Laboratory data

- Cr2O3 (specific gravity, commercial pigment or extender grade): density (experimental) 5.2 g/cm³